{"formula": "VC (approximate)", "source": "lab-measured", "linear thermal expansion coefficient [10⁻⁶/K]": 6.9}
{"formula": "Cu (408 K)", "source": "lab-measured", "linear thermal expansion coefficient [10⁻⁶/K]": 18}
{"formula": "As40Se60 (amorphous)", "source": "lab-measured", "linear thermal expansion coefficient [10⁻⁶/K]": 21}
{"formula": "Sb (along c, 293 to 373 K)", "source": "lab-measured", "linear thermal expansion coefficient [10⁻⁶/K]": 17}
{"formula": "Os (mean over crystal directions, 323 K)", "source": "lab-measured", "linear thermal expansion coefficient [10⁻⁶/K]": 4.6}
{"formula": "W (2273 K)", "source": "lab-measured", "linear thermal expansion coefficient [10⁻⁶/K]": 6.3}
{"formula": "SiC (ceramic, pressureless sintered)", "source": "lab-measured", "linear thermal expansion coefficient [10⁻⁶/K]": 4.6}
{"formula": "Mo2C (β, mean over unstated temperature range)", "source": "lab-measured", "linear thermal expansion coefficient [10⁻⁶/K]": 7.8}
{"formula": "InSb (270 K)", "source": "lab-measured", "linear thermal expansion coefficient [10⁻⁶/K]": 4.9}
{"formula": "GaN (P63mc, wurtzite, along c, 300 to 350 K)", "source": "lab-measured", "linear thermal expansion coefficient [10⁻⁶/K]": 2.8}
{"formula": "SrMo0.9Co0.1O3 (perovskite, oxygen-deficient, in 5% H2-N2, 573 to 1123 K)", "source": "lab-measured", "linear thermal expansion coefficient [10⁻⁶/K]": 13}
{"formula": "Bi2Sr2CaCu2O8 (ceramic, 2212 low-Tc phase, nominal 2:2:1:2 composition, oxygen content not determined, along a, 850 to 1100 K)", "source": "lab-measured", "linear thermal expansion coefficient [10⁻⁶/K]": 11}
{"formula": "B4C (mean)", "source": "lab-measured", "linear thermal expansion coefficient [10⁻⁶/K]": 5.5}
{"formula": "Au0.99Pt0.01 (composition converted from wt%, 238 K)", "source": "lab-measured", "linear thermal expansion coefficient [10⁻⁶/K]": 14}
{"formula": "Sb (along c, 273 to 373 K)", "source": "lab-measured", "linear thermal expansion coefficient [10⁻⁶/K]": 18}
{"formula": "BaSmCo2O6 (double perovskite, oxygen-deficient (O6-delta), wide-range average, may include chemical expansion, 353 to 1173 K)", "source": "lab-measured", "linear thermal expansion coefficient [10⁻⁶/K]": 17}